Experimental results

[lab-measured] GeO2 (β, trigonal): melting point = 1389 K
[lab-measured] Sm (cubic): melting point = 1345 K
[lab-measured] CuO: melting point = 1550 K
[lab-measured] LiH: melting point = 962 K
[lab-measured] Cr (Im-3m, bcc): melting point = 2175 K
[lab-measured] Nd3Se4: melting point = 1971 K
[lab-measured] Zr (approximate, commercial purity): melting point = 2116 K
[lab-measured] FeCr2O4: melting point = 2423 K
[lab-measured] B2H6: melting point = 107.7 K
[lab-measured] Np: melting point = 913.15 K
[lab-measured] Zn2TiO4 (cubic): melting point = 1820 K
[lab-measured] PbMoO4 (scheelite): melting point = 1333 K